Reported measurements

| formula | magnetic order, lab-measured |
|---|---|
| CrUO4 (Pbcn, 4.2 K) | antiferromagnetic |
| Eu2CuO4 | antiferromagnetic |
| Zn0.95Co0.05O (film, PLD film on sapphire) | ferromagnetic |
| DyRhSn (Fe2P type) | antiferromagnetic |
| DyFeO3 (Pnma, orthorhombically distorted perovskite, Fe sublattice, zero field, low-temperature state) | antiferromagnetic |
| FePd (P4/mmm, CuAu type, atomically ordered) | ferromagnetic |
| Pr2Fe17 | ferromagnetic |
| MnWO4 (huebnerite) | antiferromagnetic |
| EuCrO3 (orthorhombic) | antiferromagnetic |
| CePd2Si2 | antiferromagnetic |
| Mn0.62Ga0.38 (ζ, γ-brass type cubic) | ferromagnetic |
| Gd (bulk) | ferromagnetic |
| Ho2PdSi3 (long-period modulated structure, zero field, 1.6 K) | antiferromagnetic |
| Er2Fe3Si5 (P4/mnc, Sc2Fe3Si5 type) | antiferromagnetic |
| MgFe2O4 (Fd-3m, spinel, partly inverse, 298 K) | ferrimagnetic |
| HoNi2B2C (commensurate ground state) | antiferromagnetic |
| MnPt3 (Pm-3m, Cu3Au type) | ferromagnetic |
| YbMn2Si2 | antiferromagnetic |
| NpSn3 | antiferromagnetic |
| Ti0.8Co0.2O2 (monolayer, delaminated nanosheets, ferromagnetic at room temperature) | ferromagnetic |
| NdFe12B6 (metastable phase) | ferromagnetic |
| MnPd | antiferromagnetic |
| LuFe2 (Fd-3m, C15) | ferromagnetic |
| RbFeCl3(H2O)2 (canted Ising spin chains, zero field) | antiferromagnetic |